Experimental results

Researchers measured Ge (n-type, resistivity 6.8e-7 ohm m, 300 K) and found that its thermal conductivity is 64 W/(m K).
When SiC (α, in the basal plane) is measured, the thermal conductivity is 490 W/(m K).
Researchers measured MgO (ceramic, 3-7% porosity, 373 K) and found that its thermal conductivity is 34.3 W/(m K).
Researchers measured TaN and found that its thermal conductivity is 8.31 W/(m K).
Researchers measured ZnO (P63mc, wurtzite, O-terminated face of c-oriented crystal, as grown, 298 K) and found that its thermal conductivity is 95 W/(m K).
When TiO2 (rutile, along c, 311 K) is measured, the thermal conductivity is 9.69 W/(m K).
When Ti (298 K) is measured, the thermal conductivity is 20.1 W/(m K).
When Te (along c) is measured, the thermal conductivity is 3.3 W/(m K).
Researchers measured Ga2Te3 (defect zinc blende, lattice part) and found that its thermal conductivity is 0.469 W/(m K).
When (ZrO2)0.92(Y2O3)0.08 (ceramic, fully dense) is measured, the thermal conductivity is 2.15 W/(m K).
When C (graphite, in the basal plane) is measured, the thermal conductivity is 1500 W/(m K).
When Ag0.4Pd0.6 is measured, the thermal conductivity is 31.4 W/(m K).
Researchers measured C (diamond, 373 K) and found that its thermal conductivity is 700 W/(m K).
Researchers measured TiO (300 to 1100 K) and found that its thermal conductivity is 3.17 W/(m K).
Researchers measured In0.914Pb0.086 (approximate, alloy composition given in wt%, 194 K) and found that its thermal conductivity is 41 W/(m K).
When YBa2Cu3O7 (melt-textured, in the basal plane, 295 K) is measured, the thermal conductivity is 18 W/(m K).
Researchers measured Cd (298 K) and found that its thermal conductivity is 91.73 W/(m K).
Researchers measured BaSO4 (barite, along c, 298 K) and found that its thermal conductivity is 1.6 W/(m K).
When Si3N4 (ceramic, β, hot-pressed without additives, 300 K) is measured, the thermal conductivity is 31 W/(m K).
When Ni is measured, the thermal conductivity is 88 W/(m K).
Researchers measured LiYb0.25Y0.75F4 (along c, 120 K) and found that its thermal conductivity is 6.96 W/(m K).
Researchers measured LiNbO3 (R3c, near-stoichiometric composition, 298 K) and found that its thermal conductivity is 5.97 W/(m K).
When Nb0.44V0.44Ta0.12CoSb (F-43m, polycrystal, half-Heusler, hot pressed, contains nanoinclusions, 298 K) is measured, the thermal conductivity is 3.3 W/(m K).
When W (bcc) is measured, the thermal conductivity is 166.1 W/(m K).